| compound | hole mobility [cm²/(V s)], experimental |
|---|---|
| ZnO (film, 2.8e+19 carriers per cm³, p-type, Ga-doped sputtered film, N-implanted 1e16 cm-2, annealed in N2 at 400 C, Hall) | 0.6 |
| Cu2ZnSnSe4 (7.1e+16 carriers per cm³, p-type) | 0.1 |
| SiC (P63mc, 6H) | 75 |
| In0.53Ga0.47As (F-43m, zincblende, undoped, 300 K) | 400 |
| RhSb3 (Im-3, skutterudite, approximate, 298 K) | 7000 |
| InSb (purest material, drift, 300 K) | 850 |
| Cu2O (film, 3e+13 carriers per cm³, cubic, p-type, sputtered film annealed at 200 C for 10 h, Hall, 298 K) | 18.5 |
| ZnSnAs2 (I-42d, 2e+18 carriers per cm³, chalcopyrite, approximate, extrinsic conduction region, Hall) | 90 |
| Ge (lattice mobility, intrinsic material, drift, 300 K) | 1900 |
| MnTe (P63/mmc, B8, lattice mobility, approximate) | 50 |
| GaSb (zincblende, 300 K) | 1000 |
| BP (zincblende, drift, 300 K) | 500 |
| GaP (zincblende, 300 K) | 120 |
| Bi1.04Cu1.05Se0.99I0.01O (2.2e+17 carriers per cm³, p-type at this temperature, mixed conduction, Hall, 300 K) | 1.95 |
| AlSb (ZnS type) | 420 |
| CdTe (F-43m, 2e+16 carriers per cm³, cubic, p-type, grown from Te solution at 780 C, Hall, 293 K) | 78 |
| C (Fd-3m, film, 1e+17 carriers per cm³, diamond, boron-doped, homoepitaxial CVD film, Hall) | 7.8 |
| InAs (zincblende, 300 K) | 460 |
| Te (3.3e+14 carriers per cm³, p-type, Hall, 77 K) | 9000 |
| C (diamond, heavy holes, 300 K) | 1600 |
| Si (p-type, majority carrier, 298 K) | 480 |
| LaCuOSe (P4/nmm, film, undoped, epitaxial, 298 K) | 8 |
| GaN (film, 5.2e+18 carriers per cm³, p-type, Mg-doped, annealed, epitaxial on c-sapphire, Hall, 298 K) | 20 |
| SiC (P63mc, 6H, doping 1e16 cm-3, 298 K) | 90 |